As measured, Tm2Sn2O7 (Fd-3m, pyrochlore) is found to have a unit cell of a = 10.33 Å. As measured, CoGa3 (P42/mnm, tetragonal) is found to have a unit cell of a = 6.23 Å, c = 6.43 Å. As measured, PdTe (NiAs type) is found to have a unit cell of a = 4.15 Å, c = 5.67 Å. As measured, ZnAs2 is found to have a unit cell of a = 9.28 Å, b = 7.68 Å, c = 8.03 Å. As measured, CaAl2Si4O12(H2O)4 (laumontite, monoclinic setting with gamma = 112.0 deg) is found to have a unit cell of a = 7.57 Å, b = 14.75 Å, c = 13.1 Å. As measured, LaSc3(BO3)4 (triclinic, Cr-doped, triclinic cell) is found to have a unit cell of a = 7.74 Å, b = 9.85 Å, c = 12.06 Å. ZrO2 (Fm-3m, film, cubic, phase in plasma-sprayed ZrO2-CaO coating, may contain Ca) was studied experimentally, and its unit cell equals a = 5.13 Å. Ca0.9Na0.1Al1.9Si2.1O8 (plagioclase, An90 lunar mineral, triclinic) was studied experimentally, and its unit cell equals a = 8.18 Å, b = 12.89 Å, c = 14.21 Å.